Values from experiment

By experiment, one obtains for V57Nb18Si25 (Pm-3n, Cr3Si type, solid solution saturated at 800 C) a microindentation hardness of 1500 kgf/mm².
Measurements on TaC (cubic) yield a microindentation hardness of 1599 kgf/mm².
By experiment, one obtains for Y2O3 (film, deposited at 721 °C, grain size 58 um, 298 K) a microindentation hardness of 502 kgf/mm².
By experiment, one obtains for WC (approximate value, 1273 K) a microindentation hardness of 1000 kgf/mm².
Measurements on TaC0.75 (γ) yield a microindentation hardness of 1360 kgf/mm².
By experiment, one obtains for TaC (50 g load, exact carbon content uncertain) a microindentation hardness of 1800 kgf/mm².
Measurements on VC yield a microindentation hardness of 2094 kgf/mm².
By experiment, one obtains for Fe (film, deposited at 550 °C, 298 K) a microindentation hardness of 90 kgf/mm².
Measurements on HfB2 yield a microindentation hardness of 2900 kgf/mm².
By experiment, one obtains for Ti3N (film, ε, hexagonal, layer grown by nitriding titanium) a microindentation hardness of 1500 kgf/mm².
Measurements on U (polycrystal, hot rolled, before irradiation) yield a microindentation hardness of 351 kgf/mm².
By experiment, one obtains for NbC0.47 (hexagonal, load 50 g) a microindentation hardness of 2000 kgf/mm².